Reported measurements

Experiments find that SiC (at 589 nm, cubic) has a refractive index of 2.65.
Experiments find that KBr (mid-range infrared, rounded) has a refractive index of 1.5.